Values from experiment

## WOF4 (monoclinic)
Experimental results
unit cell: a = 9.65 Å, b = 14.42 Å, c = 5.15 Å